Task: give the experimental result for AgInSe2 (thermal gap, 300 K).
Answer: band gap 1.2 eV

Q: What band gap has been measured for PbS (195 K)?
A: 0.4 eV.